Laboratory data

Task: give the experimental result for Be3Al2Si6O18 (hexagonal, 298 K).
Answer: elastic constant C33 283.4 GPa

Q: What elastic constant C33 has been measured for Al2SiO5 (andalusite, 298 K)?
A: 380 GPa.

Task: give the experimental result for Mg (P63/mmc, hcp, 300 K).
Answer: elastic constant C33 61.6 GPa

Task: give the experimental result for TeO2 (paratellurite).
Answer: elastic constant C33 105.5 GPa

Task: give the experimental result for Mg0.85Fe0.15SiO3 (orthopyroxene, orthopyroxene, 85% enstatite).
Answer: elastic constant C33 205.7 GPa

Task: give the experimental result for H2O (ice, adiabatic, artificial ice, corrected to -16 C, 257 K).
Answer: elastic constant C33 14.99 GPa

Q: What elastic constant C33 has been measured for Hf (P63/mmc, hcp, contains 4.1 mass% Zr, 173 K)?
A: 200.8 GPa.

Q: What elastic constant C33 has been measured for Si3N4 (β)?
A: 600 GPa.